Laboratory data

Task: give the experimental result for Zn (rolled, 298 K).
Answer: longitudinal speed of sound 4170 m/s

Q: What longitudinal speed of sound has been measured for Sn (typical value)?
A: 3300 m/s.

Q: What longitudinal speed of sound has been measured for Ni?
A: 6000 m/s.

Q: What longitudinal speed of sound has been measured for SnTe?
A: 3005 m/s.

Q: What longitudinal speed of sound has been measured for Cr (293 K)?
A: 6608 m/s.

Task: give the experimental result for Ag (fcc, mode not stated in source).
Answer: longitudinal speed of sound 3650 m/s

Task: give the experimental result for Y3Al5O12 (garnet, along [001]).
Answer: longitudinal speed of sound 8560 m/s

Q: What longitudinal speed of sound has been measured for Cu0.7Zn0.3 (brass, 298 K)?
A: 4700 m/s.